By experiment, one obtains for Np (β, high-temperature phase) a density of 19.36 g/cm³.